Reported measurements

TaC (cubic) was studied experimentally, and its linear thermal expansion coefficient equals 6.7 10⁻⁶/K.
Pr2NiO4 (Cmce, orthorhombic Bmab, oxygen-excess Pr2NiO4+delta, below about 400 C) was studied experimentally, and its linear thermal expansion coefficient equals 14 10⁻⁶/K.